compound & method & Curie-Weiss temperature [K] \\
\hline
CdCr2O4 (spinel) & experiment & -70 \\
Dy0.6Ho0.4Al2 & experiment & 48 \\
Dy (α, along c) & experiment & 121 \\
Tb & experiment & 238 \\
Tl3CrS3 (powder) & experiment & 55.3 \\
Pd2MnSb (Fm-3m, L2_1) & experiment & 259 \\
CeSb (Fm-3m, NaCl type) & experiment & 5 \\
Sr0.33Ca0.67LaMnTiO6 (distorted perovskite) & experiment & 100 \\
CoCO3 (R-3c) & experiment & -52 \\
CuBrCa2Ta3O10 (P4/mmm) & experiment & 3.2 \\
TmNiSi3 & experiment & 5 \\
MnTa2O6 (ceramic, Curie-Weiss fit 90-300 K) & experiment & -22 \\
PuP & experiment & 130 \\
EuTe (nonconducting sample) & experiment & -1 \\
Co3O4 (Fd-3m, spinel) & experiment & -110 \\
NaCrO2 & experiment & -290 \\